Experimental results

| composition | resistivity [μΩ cm], measured |
|---|---|
| Cu (electrical conductivity, electrolytic copper) | 1.8 |
| Mo (293 K) | 5.1 |
| CeC2 (tetragonal) | 60 |
| K (residual resistivity subtracted, 150 K) | 3 |
| Os (273 K) | 8.3 |
| Sn (273 K) | 11 |
| Rh (Fm-3m, fcc, limit for highest purity, annealed, 273 K) | 4.3 |
| C (graphite, pyrolytic graphite, in the basal plane) | 200 |
| Al (hard-drawn, 293 K) | 2.9 |
| Ag (given as conductivity) | 1.7 |
| Cr (298 K) | 13 |
| Cu0.946Ni0.054 (300 K) | 7.8 |
| NbN (film, sputtered, 300 K) | 390 |
| Er (hexagonal, 298 K) | 86 |
| Ag (150 K) | 0.73 |
| TaC (approximate value, very pure stoichiometric carbide, 298 K) | 50 |
| Cu0.706Zn0.294 (composition converted from weight percent) | 6.2 |
| Cu (99.9% Cu) | 1.7 |
| Al (conductivity, electrical conductor grade, 293 K) | 2.8 |
| Ru (ideal, residual resistivity subtracted, 295 K) | 7.4 |
| Sn (white, 298 K) | 11 |
| Fe (1273 K) | 116 |
| Bi3Ru3O11 (crystalline bulk, 298 K) | 1400 |
| Au (fcc, conductivity, 273 K) | 2.2 |
| Au (soft (annealed), 293 K) | 2.2 |
| WTe2 (Pmn21, orthorhombic, n-type, in the basal plane) | 750 |
| Pt0.7303Ni0.2697 | 30 |
| Nb3Sn (vapour-deposited on ceramic, 100 K) | 50 |
| Ni0.78Fe0.22 (Fm-3m, polycrystal, fcc) | 18 |
| Cu0.418Pd0.582 (30 wt% Cu, 273 K) | 46 |
| Ni (99.95% purity including Co, 298 K) | 6.8 |
| Au (film, 2700 A film on quartz, annealed 23.7 h at 703 K, 300 K) | 2.8 |